By experiment, one obtains for Pt0.8987Ir0.1013 a resistivity of 24 μΩ cm.